Values from experiment

Ba2NaNb5O15 (orthorhombic, 296 K) by measurement -> piezoelectric coefficient e32 -0.3 C/m²
Ba2NaNb5O15 by measurement -> piezoelectric coefficient e32 -0.3 C/m²